Measured properties

- SiO2 (α-cristobalite (high, cubic), at the transition temperature): density (experimental) 2.2 g/cm³
- Nd2O3 (hexagonal): density (experimental) 7.3 g/cm³
- Re2O7 (298 K): density (experimental) 6.1 g/cm³
- Al2O3 (crystallised): density (experimental) 4 g/cm³
- Ca4Si2O7F2 (P21/c, cuspidine, calculated from X-ray cell): density (experimental) 3 g/cm³
- Mn3Al2Si3O12 (spessartine garnet, natural gem): density (experimental) 4.2 g/cm³
- (NH4)AlSi3O8 (buddingtonite, measured on natural mineral): density (experimental) 2.3 g/cm³
- Ca3B4O9(H2O)9 (olshanskyite): density (experimental) 2.2 g/cm³
- Ca(VO)Si4O10(H2O)4 (cavansite): density (experimental) 2.2 g/cm³
- As2O3 (amorphous): density (experimental) 3.8 g/cm³
- CaSiO3 (α, pseudowollastonite): density (experimental) 2.9 g/cm³
- Cu3P (P-3c1): density (experimental) 7.1 g/cm³
- Ni3B (orthorhombic, theoretical density from lattice): density (experimental) 8.2 g/cm³
- LaMn0.9Zn0.1O3 (Pnma, polycrystal, orthorhombic Pbnm): density (experimental) 6.8 g/cm³
- NaNO2 (from specific gravity, 293 K): density (experimental) 2.2 g/cm³
- SrI2 (Eu-doped scintillator): density (experimental) 4.6 g/cm³
- Y (hexagonal): density (experimental) 4.5 g/cm³
- ThN (Fm-3m, NaCl type): density (experimental) 12 g/cm³
- FeO(OH) (goethite, from specific gravity): density (experimental) 4.4 g/cm³
- CsCl (Fm-3m, halite type, high-temperature phase): density (experimental) 3.2 g/cm³
- MnDy2S4 (orthorhombic): density (experimental) 5.6 g/cm³
- Al (commercial purity): density (experimental) 2.7 g/cm³
- Yb2S3 (theoretical density): density (experimental) 6 g/cm³
- CdPdF6 (R-3, LiSbF6 type): density (experimental) 5.1 g/cm³
- KCo(Au(CN)2)3 (P312, trigonal): density (experimental) 4.5 g/cm³
- Al2Si4O10(OH)2 (pyrophyllite, specific gravity of mineral): density (experimental) 2.8 g/cm³
- FeYbO3 (Pnma, orthorhombic): density (experimental) 8.3 g/cm³
- Ca3Al2(SiO4)3 (grossularite): density (experimental) 3.5 g/cm³
- ICl (approximate, 293 K): density (experimental) 3.9 g/cm³
- CaHPO4 (monetite): density (experimental) 2.9 g/cm³
- Ti: density (experimental) 4.5 g/cm³
- SiC (β, cubic): density (experimental) 3.2 g/cm³